formula, source, work function [eV]
"NbB2 (probably effective work function, type uncertain)", measured, 3.65
Ta, measured, 4.14
"Al (Fm-3m, (110) face, fcc)", measured, 4.28
VC0.72 (approximate), measured, 3.99
"Cd (approximate, surface-state dependent)", measured, 4.11
Mo ((110) face), measured, 4.9
"Ni (Fm-3m, fcc)", measured, 5.15
"Nb (W0 in W = W0 + alpha T, extrapolated to 0 K)", measured, 4